[measured] YBa2Cu3O7 (ceramic, layered perovskite, oxygen content slightly below 7): superconducting temperature = 90 K
[measured] NbRu3 (cubic, synthesised at 10 GPa, 1350 C): superconducting temperature = 16 K
[measured] SnMo6S7.8O0.2 (Chevrel phase): superconducting temperature = 10 K
[measured] YBaSrCu3O7.06 (orthorhombic): superconducting temperature = 81 K
[measured] YBa2Cu3O7 (oxygen content near 7.0): superconducting temperature = 93 K
[measured] Y0.88Ca0.12Ba2Cu3O6.785: superconducting temperature = 83 K
[measured] Mo0.2Nb0.2Ta0.2V0.2W0.2C0.9 (Fm-3m, NaCl type): superconducting temperature = 3.4 K
[measured] Y0.111Mo0.224Nb0.335Hf0.11Zr0.11Ti0.11 (Im-3m, bcc): superconducting temperature = 4.7 K